As measured, CaB3O4(OH)3(H2O) (colemanite) is found to have a density of 2.423 g/cm³.
As measured, AgInTe2 (I-42d, chalcopyrite) is found to have a density of 6.12 g/cm³.
As measured, Ag (at STP) is found to have a density of 10.49 g/cm³.
As measured, CdGeAs2 is found to have a density of 5.612 g/cm³.
NaAlSi3O8 (albite, printed as specific gravity) was studied experimentally, and its density equals 2.6 g/cm³.
As measured, CuCl (F-43m, sphalerite, 298 K) is found to have a density of 4.139 g/cm³.
LuAlO3 (perovskite, Ce-activated) was studied experimentally, and its density equals 8.3 g/cm³.
Se (given as specific gravity) was studied experimentally, and its density equals 4.79 g/cm³.
As measured, Pb22Sb26S61 (launayite, calculated from X-ray cell) is found to have a density of 5.83 g/cm³.
HgBr2 (specific gravity) was studied experimentally, and its density equals 5.92 g/cm³.
Cr23C6 was studied experimentally, and its density equals 6.99 g/cm³.
As measured, Ca2Y(AsO4)(WO4)2 (I41/a, paraniite-(Y), calculated from X-ray cell) is found to have a density of 5.95 g/cm³.
As measured, Al2O3 (corundum, approximate, natural mineral) is found to have a density of 4 g/cm³.
As measured, Na3MgBr(CO3)2 is found to have a density of 2.67 g/cm³.
PtO (tetragonal, 298 K) was studied experimentally, and its density equals 14.1 g/cm³.
As measured, VN (298 K) is found to have a density of 6.13 g/cm³.